{"formula": "Ca4B4(BO4)(SiO4)3(OH)3(H2O) (bakerite)", "source": "measured", "density [g/cm³]": 2.88}
{"formula": "La1.862Sr0.138CuO4 (298 K)", "source": "measured", "density [g/cm³]": 6.97}
{"formula": "Na2S2O4 (P2/c)", "source": "measured", "density [g/cm³]": 2.37}
{"formula": "Rh2Se5", "source": "measured", "density [g/cm³]": 6.96}
{"formula": "Rb6Mo24Se26 (R-3, X-ray density from lattice parameters)", "source": "measured", "density [g/cm³]": 6.06}
{"formula": "Ca(B(OH)4)2 (P-1, frolovite, measured specific gravity)", "source": "measured", "density [g/cm³]": 2.14}
{"formula": "Sb2S3 (amorphous, orange-red precipitate, 298 K)", "source": "measured", "density [g/cm³]": 4.15}
{"formula": "KAlSi3O8 (P-1, microcline, 298 K)", "source": "measured", "density [g/cm³]": 2.56}
{"formula": "CaCl2 (orthorhombic, calculated from measured cell)", "source": "measured", "density [g/cm³]": 2.17}
{"formula": "Ca2.96Mg0.03Al0.02Si0.99O5 (P-1, powder, T3 triclinic, X-ray density)", "source": "measured", "density [g/cm³]": 3.142}
{"formula": "KPrSiSe4 (monoclinic, calculated from X-ray cell)", "source": "measured", "density [g/cm³]": 4.357}
{"formula": "Rh2Ge (calculated from X-ray cell)", "source": "measured", "density [g/cm³]": 11.2}
{"formula": "BaMg0.5Te0.5O3 (perovskite, from unit-cell volume)", "source": "measured", "density [g/cm³]": 6.457}
{"formula": "Rh (298 K)", "source": "measured", "density [g/cm³]": 12.44}
{"formula": "PH4I (298 K)", "source": "measured", "density [g/cm³]": 2.86}
{"formula": "Fe0.7Mn0.3PO4 (Pnma, η)", "source": "measured", "density [g/cm³]": 3.54}
{"formula": "K2SO4 (orthorhombic, 291 K)", "source": "measured", "density [g/cm³]": 2.67}
{"formula": "Na0.9K0.1Cl (directly measured bulk density, includes Schottky defects)", "source": "measured", "density [g/cm³]": 2.1321}
{"formula": "NaCaMn3Si5O14(OH) (marsturite, calculated from X-ray cell)", "source": "measured", "density [g/cm³]": 3.465}
{"formula": "LaB4 (tetragonal, theoretical density)", "source": "measured", "density [g/cm³]": 5.4}
{"formula": "P4O10 (hexagonal (H form))", "source": "measured", "density [g/cm³]": 2.3}
{"formula": "C (polycrystal, graphite, fired graphite, 293 K)", "source": "measured", "density [g/cm³]": 2.2}
{"formula": "BaSO4 (orthorhombic, 298 K)", "source": "measured", "density [g/cm³]": 4.5}
{"formula": "Co2B", "source": "measured", "density [g/cm³]": 8.048}